Laboratory data

Task: give the experimental result for Cu (298 K).
Answer: resistivity 1.676 μΩ cm

Q: What resistivity has been measured for Pb (cold pressed, 195 K)?
A: 14.1 μΩ cm.

Task: give the experimental result for CuZn (β, ordered, approximate, read from composition curve, 298 K).
Answer: resistivity 4 μΩ cm

Q: What resistivity has been measured for Hf (residual resistivity subtracted, 295 K)?
A: 30.6 μΩ cm.